- UOF(OH) (298 K): formation enthalpy (experimental) -333 kcal/mol
- CuCl (298 K): formation enthalpy (experimental) -32 kcal/mol
- Ni2SiO4 (298 K): formation enthalpy (experimental) -336 kcal/mol
- FeI2 (298 K): formation enthalpy (experimental) -24 kcal/mol
- Li2BeF4 (298 K): formation enthalpy (experimental) -544 kcal/mol
- SiO2 (cristobalite, 298 K): formation enthalpy (experimental) -216 kcal/mol
- Fe2O3 (hematite, 298 K): formation enthalpy (experimental) -197 kcal/mol
- KCNO (cyanate, 298 K): formation enthalpy (experimental) -100 kcal/mol
- TiO (298 K): formation enthalpy (experimental) -124 kcal/mol
- PbCl2: formation enthalpy (experimental) -83 kcal/mol
- NaAl(SiO3)2 (jadeite, 298 K): formation enthalpy (experimental) -720 kcal/mol
- SrMoO4 (298 K): formation enthalpy (experimental) -370 kcal/mol
- KHS(H2O)0.25 (298 K): formation enthalpy (experimental) -80 kcal/mol
- ThB4 (P4/mbm, tetragonal, D1e type, 298 K): formation enthalpy (experimental) -52 kcal/mol
- HgI2 (red, 298 K): formation enthalpy (experimental) -25 kcal/mol
- TlCNS (298 K): formation enthalpy (experimental) 6.8 kcal/mol
- MgCO3 (precipitated): formation enthalpy (experimental) -267 kcal/mol
- V2O5 (298 K): formation enthalpy (experimental) -373 kcal/mol
- ZnO2(H2O)2 (298 K): formation enthalpy (experimental) -208 kcal/mol
- YI3 (298 K): formation enthalpy (experimental) -147 kcal/mol
- Si2Te3: formation enthalpy (experimental) -18 kcal/mol
- Cd3Sb2: formation enthalpy (experimental) -4 kcal/mol
- Rb2O (Fm-3m, anti-fluorite, 298 K): formation enthalpy (experimental) -80 kcal/mol
- ZnS (P63mc, wurtzite, 298 K): formation enthalpy (experimental) -45 kcal/mol